Experimental results

Researchers measured CsNH2 (tetragonal, 298 K) and found that its density is 3.7 g/cm³.